When SrBr2(H2O)6 (P321) is measured, the density is 2.428 g/cm³.
Researchers measured Ni0.7799Cr0.2201 (composition converted from weight percent) and found that its density is 8.4 g/cm³.
When (UO2)3(OH)2(SeO3)2(H2O)5 (haynesite, calculated from X-ray cell) is measured, the density is 4.07 g/cm³.
When Li3Mg3B2N5 (tetragonal) is measured, the density is 1.92 g/cm³.
Researchers measured Mn2O3 (cubic, 298 K) and found that its density is 5 g/cm³.
Researchers measured Mo2NiB2 (Immm) and found that its density is 8.836 g/cm³.
When C (fcc fullerene) is measured, the density is 1.72 g/cm³.
Researchers measured Ru2Si3 and found that its density is 7 g/cm³.
When SiO2 (α-tridymite, triclinic (pseudo-orthorhombic)) is measured, the density is 2.281 g/cm³.
Researchers measured K2CO3 (monoclinic, given as specific gravity) and found that its density is 2.43 g/cm³.
When Mg (hcp, given as relative density) is measured, the density is 1.74 g/cm³.
When Hg3CrO4S2 (edoylerite, monoclinic, calculated from X-ray cell) is measured, the density is 7.11 g/cm³.